Measured properties

By experiment, one obtains for ZnFe2O4 (film, spinel, sputtered, annealed 500 C in air, nanocrystalline, residual cation disorder, field in plane) a saturation magnetisation of 0.088 T. Measurements on Y3Ga0.9In0.48Fe3.62O12 (garnet, 293 K) yield a saturation magnetisation of 0.057 T. By experiment, one obtains for BiFeO3 (R3c, film, rhombohedral R3c, weak ferromagnetism, maximum field 30 kOe, substrate contribution subtracted, 298 K) a saturation magnetisation of 0.0149 T. Measurements on Fe3O4 (Fd-3m, inverse spinel, 290 K) yield a saturation magnetisation of 0.608 T. Measurements on Ni0.57Zn0.43Fe2O4 (ceramic, commercial ferrite, nominal composition, may have minor additions) yield a saturation magnetisation of 0.49 T. By experiment, one obtains for Co (hcp) a saturation magnetisation of 1.8044 T. By experiment, one obtains for Cu0.4Mn0.6Fe2O4 a saturation magnetisation of 0.289 T. By experiment, one obtains for CrO2 (powder, acicular recording particles, rounded value) a saturation magnetisation of 0.6 T.